formula, source, unit cell
"Na4(UO2)(CO3)3 (čejkaite, triclinic cell)", experimental, "a = 9.291 Å, b = 9.292 Å, c = 12.895 Å"
"SrC2 (I4/mmm, tetragonal, CaC2 type)", experimental, "a = 4.121 Å, c = 6.755 Å"
"SnSe (film, orthorhombic, vacuum evaporated, Sn:Se = 1:0.96)", experimental, "a = 11.47 Å, b = 4.152 Å, c = 4.439 Å"
Al18Mg3Cr2 (fcc), experimental, a = 14.53 Å
C, experimental, a = 3.567 Å
"NiAs3 (Im-3, skutterudite, 298 K)", experimental, a = 8.33 Å
NaF (298 K), experimental, a = 4.63 Å
Mg2SiO4 (wadsleyite), experimental, "a = 5.692 Å, b = 11.46 Å, c = 8.253 Å"
"K2PbNi(NO2)6 (Fm-3, cubic)", experimental, a = 10.578 Å
"Cu6Fe2SnS8 (mawsonite, tetragonal)", experimental, c = 5.358 Å
HfS3, experimental, "b = 3.595 Å, c = 8.967 Å"
"Ca(Er0.5Nb0.5)O3 (perovskite, monoclinic)", experimental, "a = 4.02 Å, b = 4.01 Å, c = 4.02 Å"
"PbBi2Te2S2 (aleksite, trigonal)", experimental, c = 79.73 Å
"Al2CuMg (S' (orthorhombic), precipitate in Al alloy matrix)", experimental, "a = 4 Å, b = 9.2 Å, c = 7.1 Å"
CrNH4HP3O10 (β), experimental, "a = 12.051 Å, b = 8.436 Å, c = 9.204 Å"
"La3CuSiS7 (P63, La3CuSiS7 type)", experimental, "a = 10.31 Å, c = 5.794 Å"